Experiment gives Ca0.07Ba0.23Co3.95Ni0.05Sb12 (Im-3, polycrystal, filled skutterudite, 96% dense, ball milled and hot pressed, 298 K) a transverse speed of sound of 2.71 km/s.
Experiments find that NaCl (Fm-3m, rock salt, Hill average from single-crystal constants, 300 K) has a transverse speed of sound of 2.574 km/s.
Experiments find that Fe (α, along [100], 293 K) has a transverse speed of sound of 3.77 km/s.
Experiments find that MgSiO3 (orthorhombic perovskite, isotropic aggregate, Hill average from single-crystal moduli, 298 K) has a transverse speed of sound of 6.69 km/s.
Experiment gives Ta (quasi-isotropic, 298 K) a transverse speed of sound of 2.031 km/s.
Experiment gives Co2SiO4 (isotropic average from elastic moduli, 300 K) a transverse speed of sound of 3.621 km/s.
Experiments find that Mg2SiO4 (forsterite, displacement along [100], along [011]) has a transverse speed of sound of 5.016 km/s.
Experiment gives MgO (Fm-3m, rock salt, Hill average of single-crystal constants, 300 K) a transverse speed of sound of 6.014 km/s.
Experiments find that Si (isotropic average from elastic moduli, 298 K) has a transverse speed of sound of 5.35 km/s.
Experiment gives KMgF3 (Pm-3m, cubic perovskite, Hill average of single-crystal elastic constants, 298 K) a transverse speed of sound of 3.938 km/s.
Experiment gives Co (hexagonal, along c, 293 K) a transverse speed of sound of 2.93 km/s.
Experiment gives Ba0.075Sr0.025Yb0.1Co4Sb12 (Im-3, polycrystal, skutterudite, 99.4% dense, 298 K) a transverse speed of sound of 2.79 km/s.